Experimental results

- SrO: formation enthalpy (measured) -591.1 kJ/mol